Measured properties

compound	optical gap (lab-measured) [eV]
Fe2Ti2O7 (film, indirect, approximate, lower of two linear regimes, nanostructured sol-gel film with trace impurity phases, UV-Vis absorption)	2.0
Cr2O3 (film, direct, sputtered at 250 °C, annealed at 500 °C, UV-vis absorption)	3.1
ZnO (P63mc, film, wurtzite, doped with 1 at.% Al, sputtered at 150 C, optical transmittance and reflectance)	3.36
TiO2 (powder, anatase, diffuse reflectance)	3.16
InP (amorphous, film, as-deposited, Tauc extrapolation)	0.9
SiC (P63mc, 6H, exciton energy gap, low temperature)	3.02
In2O3 (film, direct, doped with 1.5 at% Eu (Eu/In in spray solution), Tauc plot)	4.09
Bi2S3 (film, RF-sputtered at room temperature, Tauc plot)	1.21
Zn0.7Be0.1Mg0.2O (film, wurtzite, pulsed laser deposited on sapphire, nominal composition, optical transmittance)	4.51
ZnO (film, direct allowed, Tauc plot)	3.3
La0.8Ca0.2Cr0.78Co0.1Mn0.12O3 (direct, UV-vis absorption)	2.33
CdS (film, chemical bath deposited in magnetic field, smaller grains)	2.51